Reported measurements

Ti (polycrystal, commercially pure, ASTM grade 4, 293 to 368 K) was studied experimentally, and its linear thermal expansion coefficient equals 8.6 10⁻⁶/K.
Mg (along c, 350 K) was studied experimentally, and its linear thermal expansion coefficient equals 28 10⁻⁶/K.